Laboratory data

- SiC (P63mc, 4H, n-type, after 500 C anneal, with Ti0.58W0.42): Schottky barrier for electrons (experimental) 1.2 eV
- GaAs (n-type, with Ru): Schottky barrier for electrons (experimental) 1.1 eV
- SiC (6H, n-type, with In, 300 K): Schottky barrier for electrons (experimental) 0.84 eV
- GaAs (n-type, unreacted contact, approximate, with W): Schottky barrier for electrons (experimental) 0.65 eV
- GaAs ((100) face, n-type, air-exposed surface, interface reacted (As-enriched), with Ru): Schottky barrier for electrons (experimental) 0.98 eV
- GaAs (n-type, highest reported value, with Ti, 300 K): Schottky barrier for electrons (experimental) 0.84 eV
- Si (with Pt): Schottky barrier for electrons (experimental) 0.8 eV
- Si ((111) face, n-type, extrapolated to ideality factor 1, laterally homogeneous, with Au, 100 to 350 K): Schottky barrier for electrons (experimental) 0.83 eV
- Si (n-type Si, contact is silicide formed by reaction of the metal, with Ta): Schottky barrier for electrons (experimental) 0.59 eV
- ZnO (n-type; average where reported values spread, with In, 300 K): Schottky barrier for electrons (experimental) 0.3 eV
- Al0.48In0.52As (film, MBE-grown, with Al): Schottky barrier for electrons (experimental) 0.69 eV
- Ga2O3 (β, Ni/Au contact on Si-doped epitaxial layer, with Ni, 298 K): Schottky barrier for electrons (experimental) 1.1 eV
- ZnO (n-type; average where reported values spread, with Cu, 300 K): Schottky barrier for electrons (experimental) 0.45 eV
- GaAs ((100) face, n-type, Ga-rich surface before in situ Sb deposition, no interlayer, with Sb): Schottky barrier for electrons (experimental) 0.8 eV
- SiC (n-type; average where reported values spread, with Cr, 300 K): Schottky barrier for electrons (experimental) 1.2 eV
- GaP (n-type, chemically etched surface, with Mg, 300 K): Schottky barrier for electrons (experimental) 1.1 eV
- Si ((100) face, n-type, with Ti): Schottky barrier for electrons (experimental) 0.52 eV
- GaN (film, unintentionally doped n-type, HVPE, with Au): Schottky barrier for electrons (experimental) 0.84 eV
- MoS2 (monolayer, with Ti): Schottky barrier for electrons (experimental) 0.06 eV
- GaAs (n-type, NH4OH:H2O cleaned, contact annealed at 350 C, with Ag): Schottky barrier for electrons (experimental) 0.83 eV
- GaP (n-type, highest reported value, with Mo, 300 K): Schottky barrier for electrons (experimental) 1.1 eV
- CdP2 (3.6e+17 carriers per cm³, n-type, electrochemically deposited metal, cleaved surface, with In): Schottky barrier for electrons (experimental) 0.68 eV
- Si (lightly doped n-type, with Ni): Schottky barrier for electrons (experimental) 0.63 eV
- SiC (P63mc, (0001) face, 6H, n-type, Si-face, as-deposited contact, with Ni): Schottky barrier for electrons (experimental) 1.5 eV